{"formula": "CrB2 (1300 to 2300 K)", "source": "measured", "linear thermal expansion coefficient [10⁻⁶/K]": 12}
{"formula": "UO2 (293 to 673 K)", "source": "measured", "linear thermal expansion coefficient [10⁻⁶/K]": 8.5}
{"formula": "PtS2 (P-3m1, powder, Cd(OH)2 type, along a, 293 to 835 K)", "source": "measured", "linear thermal expansion coefficient [10⁻⁶/K]": 2.3}
{"formula": "CaO (ceramic, 96.3% dense, 298 to 1073 K)", "source": "measured", "linear thermal expansion coefficient [10⁻⁶/K]": 14}
{"formula": "Y3Al5O12 (doped with 1.1 at.% Nd)", "source": "measured", "linear thermal expansion coefficient [10⁻⁶/K]": 7.8}
{"formula": "PbTe (493 K)", "source": "measured", "linear thermal expansion coefficient [10⁻⁶/K]": 20}
{"formula": "Si3N4 (ceramic, sintered with Y2O3 additive, contains glass phase)", "source": "measured", "linear thermal expansion coefficient [10⁻⁶/K]": 3.2}
{"formula": "Te (350 K)", "source": "measured", "linear thermal expansion coefficient [10⁻⁶/K]": 18}